Values from experiment

Au (298 K) by measurement -> standard entropy 11.4 cal/(mol K)
Ca3Al2(SiO4)3 (Ia-3d, garnet, 298 K) by measurement -> standard entropy 62.2 cal/(mol K)